compound	density (lab-measured) [g/cm³]
Bi2O3 (Fm-3m, δ, defect fluorite type, experimental density, 1023 K)	8.68
CaMn(SiO3)2(OH)(H2O)2 (ruizite)	2.9
SeOBr2	3.5
C60 (fullerite, fcc)	1.69
Na2SO4 (thenardite, mineral specific gravity)	2.68
Y5Si3	4.56
Ni (fcc)	8.89
Ag2ZnSnS4 (pirquitasite, calculated from X-ray cell)	4.822
ZnGa2O4 (Fd-3m, spinel)	6.17
Ce (at STP)	6.9
SbAs (R-3m, stibarsen)	6.48
PtS2 (P-3m1)	7.66
MoB2	7.8
Al2O3 (α, true density, hollow-sphere material, >99% Al2O3)	3.94
CaMoO4 (X-ray density)	4.255
Be3N2 (α, cubic)	2.71